Reported measurements

Ag2SO4 (78 to 195 K) by measurement -> volume thermal expansion coefficient 25 10⁻⁶/K
LiAlSi2O6 (β-spodumene, 297 to 1473 K) by measurement -> volume thermal expansion coefficient 2 10⁻⁶/K
Ca2MgSi2O7 (akermanite, 1073 K) by measurement -> volume thermal expansion coefficient 33 10⁻⁶/K
Fe by measurement -> volume thermal expansion coefficient 36.8 10⁻⁶/K
Ca2Al2SiO7 (gehlenite) by measurement -> volume thermal expansion coefficient 25.5 10⁻⁶/K
NaCl (449 K) by measurement -> volume thermal expansion coefficient 131.9 10⁻⁶/K
CoAs2 (monoclinic, read from a graph, 300 K) by measurement -> volume thermal expansion coefficient 42 10⁻⁶/K
Ca2Al2SiO7 (P-421m, gehlenite (melilite), mean up to 800 C) by measurement -> volume thermal expansion coefficient 26 10⁻⁶/K